Experimental results

formula, source, microindentation hardness [kgf/mm²]
"Ta3B4 (Immm, D7b, orthorhombic, 50 g load)", measured, 3350
W2C, measured, 1780
"AlN (P63mc, wurtzite)", measured, 1230
"V3B4 (Immm, D7b, Mn3B4 type, approximate, 50 g load)", measured, 2350